Values from experiment

According to lab measurements, CsMnF3 has a Néel temperature of 53.5 K. According to lab measurements, CrUO4 (Pbcn, orthorhombic Pbcn) has a Néel temperature of 44.5 K. In the laboratory, TbMnO3 (Pnma, orthorhombic Pbnm, Mn sublattice ordering, approximate) shows a Néel temperature of 41 K. According to lab measurements, Na0.33V2O5 (β, canted antiferromagnetic order) has a Néel temperature of 22 K. According to lab measurements, HoCu4Al (P6/mmm, CaCu5 type) has a Néel temperature of 8.5 K. According to lab measurements, DyMn4Al8 has a Néel temperature of 19 K. According to lab measurements, DyTl3 (Pm-3m, AuCu3 type) has a Néel temperature of 11 K. According to lab measurements, Mn3Sn (hexagonal) has a Néel temperature of 420 K. According to lab measurements, Ni0.857Co0.143Cl2(H2O)6 has a Néel temperature of 4.71 K. According to lab measurements, Fe0.60Mn2.36Pt1.04 has a Néel temperature of 425 K. In the laboratory, EuFeO3 (perovskite, Fe sublattice ordering, slightly canted) shows a Néel temperature of 663 K. According to lab measurements, V3O5 (approximate, vanishing of hyperfine field, doped with 1 at.% 57Fe) has a Néel temperature of 69 K. According to lab measurements, KFeCl3 (double-chain structure, approximate) has a Néel temperature of 16 K. According to lab measurements, FeO (rock-salt) has a Néel temperature of 198 K. In the laboratory, DyFe2Si2 shows a Néel temperature of 3.8 K. In the laboratory, GdPt2Si2 shows a Néel temperature of 7.2 K. According to lab measurements, DyCoO3 (Pnma, GdFeO3 type, for Dy) has a Néel temperature of 3.6 K. In the laboratory, UPt3 (approximate; small-moment antiferromagnetism) shows a Néel temperature of 6 K. According to lab measurements, SmOFeAs (Sm sublattice ordering, approximate) has a Néel temperature of 6 K. According to lab measurements, GdRu2Al10 (Cmcm, YbFe2Al10 type) has a Néel temperature of 17 K. In the laboratory, BaCoF4 shows a Néel temperature of 69.6 K. In the laboratory, GdAuGa shows a Néel temperature of 6 K. According to lab measurements, YCrO3 (perovskite) has a Néel temperature of 140 K. According to lab measurements, MnCO3 (rhodochrosite) has a Néel temperature of 31.5 K.